Band gap
- Cu3V2O8: 2.0 eV
- Mg2YVO6: 2.9 eV
- V3Al: 0 eV
- Cu2V2O7: 2.2 eV